Values from experiment

Experiments find that MoB (β, load 50 g) has a microindentation hardness of 2500 kgf/mm².

Experiment gives ZrC a microindentation hardness of 2925 kgf/mm².

Experiments find that Th2S3 (load 30 g) has a microindentation hardness of 227 kgf/mm².

Experiments find that ZrB2 has a microindentation hardness of 2200 kgf/mm².

Experiments find that Be (film, deposited at 480-550 °C, 298 K) has a microindentation hardness of 215 kgf/mm².

Experiments find that TbB12 (UB12 type, 100 g load) has a microindentation hardness of 2600 kgf/mm².

Experiment gives SiC (3C, 300 K) a microindentation hardness of 3720 kgf/mm².

Experiments find that ZnO (P63mc, (000-1) face, wurtzite, O-terminated face) has a microindentation hardness of 238 kgf/mm².

Experiments find that WSi2 has a microindentation hardness of 1070 kgf/mm².

Experiments find that WSi2 (load 50 g) has a microindentation hardness of 1074 kgf/mm².

Experiment gives BP (cubic) a microindentation hardness of 3200 kgf/mm².

Experiment gives Au (20 g load, 30 s dwell, 673 K) a microindentation hardness of 15.5 kgf/mm².